Experimental results

compound & method & isomer shift [mm/s] \\
\hline
Au (dilute 57Fe impurity in host metal, relative to metallic iron, for Fe, 298 K) & experiment & 0.62 \\
AgFe2S3 (sternbergite, relative to metallic iron, for Fe, 300 K) & experiment & 0.38 \\
FeAsS (arsenopyrite, relative to metallic iron, for Fe, 300 K) & experiment & 0.25 \\
USn3 (powder, against BaSnO3 at room temperature, for Sn, 78 K) & experiment & 2.5 \\